Reported measurements

- NiCrO4 (Cmcm, orthorhombic): magnetic order (measured) antiferromagnetic